| compound | reflectance [%], measured |
|---|---|
| Te (P3121, at 700 nm, trigonal, along c) | 63.7 |
| Ag (at 200 nm, polished metal) | 27 |
| Na (at 10000 nm, calculated from measured n and K) | 98.7 |
| FeS2 (Pnnm, polycrystal, at 370 nm, marcasite, mean over grains, unpolarised, in air) | 38.7 |
| Fe (at 413 nm) | 58.3 |
| Ag (film, at 800 nm) | 99.2 |
| Fe3O4 (Fd-3m, magnetite, inverse spinel, approximate, polished section in air) | 21 |
| PbS (Fm-3m, at 589 nm, galena, polished mineral surface, in air) | 42 |
| Ag (at 650 nm) | 93 |
| PbTe (Fm-3m, at 640 nm, altaite) | 63.3 |
| Mn3O4 (I41/amd, hausmannite, visible light) | 17 |
| Ag4SeS (at 546 nm, aguilarite, monoclinic, in air, R2 (maximum) polarisation direction) | 35.4 |
| Au (film, at 600 nm) | 91.9 |
| Fe (at 253.7 nm, electrolytic iron, cold rolled and thermally etched, in vacuum, 1128 K) | 42.8 |
| Ir (film, at 198 nm, opaque film evaporated on glass at 573 K, 298 K) | 50.6 |
| Ag1.18Cu0.82S (at 580 nm, mckinstryite, R1, polished section) | 23.3 |
| Pb9As4S15 (R3m, at 580 nm, gratonite, R2, polished section) | 34.5 |
| HgS (metacinnabar, rounded value) | 25 |
| Al (at 260 nm) | 92 |
| HgS (at 420 nm, cinnabar, minimum) | 34 |
| Pb14As6S23 (P21/m, at 400 nm, jordanite, R1, lower polarised reflectance) | 43.2 |
| Sb (at 400 nm, native mineral, in air, unpolarised, mean over measurements) | 65 |
| Au (at 1550 nm, electropolished) | 99.3 |
| InAs (F-43m, at 826.6 nm, zincblende, derived from measured dielectric function) | 33.7 |
| PbNb2O6 (R3m, at 546 nm, changbaiite) | 15.9 |
| Cu5FeS4 (at 470 nm, bornite) | 17.8 |
| Cu3AsS4 (at 546 nm, luzonite, natural mineral, As partly replaced by Sb, along c) | 26.1 |
| Pt (at 2000 nm) | 80.6 |
| Ag (at 10000 nm, polished surface) | 99 |
| Mo (at 1500 nm, polished, converted from hemispherical illumination, 5° viewing, 298 K) | 77.5 |
| Cu2O (Pn-3m, cuprite, green light) | 30 |
| BaTiO3 (at 308 nm, mainly polished surfaces, 298 K) | 29 |